Reported measurements

[experimental] TiB2 (ceramic, 3.5 um grain size, density 4.37 g/cm3, 0.8 wt% Ni): Young's modulus = 517 GPa
[experimental] SiC (ceramic, 293 K): Young's modulus = 350 GPa
[experimental] TiC (fibre, tensile): Young's modulus = 450 GPa
[experimental] TiZrHfNbCr (polycrystal): Young's modulus = 112 GPa
[experimental] LiCaAlF6: Young's modulus = 96 GPa
[experimental] Pt (293 K): Young's modulus = 170.8 GPa
[experimental] InAs (along [011], 300 K): Young's modulus = 79.3 GPa
[experimental] SiO2 (amorphous, fused silica, fibre, zero strain): Young's modulus = 71.9 GPa
[experimental] Al2O3 (ceramic, 99.9% purity): Young's modulus = 380 GPa
[experimental] As2Se3 (amorphous): Young's modulus = 18.5 GPa
[experimental] Pb0.50Sn0.50Te (Fm-3m, 6.8e+19 carriers per cm³, NaCl type, along [110], 298 K): Young's modulus = 46.1 GPa
[experimental] Ta (polycrystal, annealed, commercial purity): Young's modulus = 186 GPa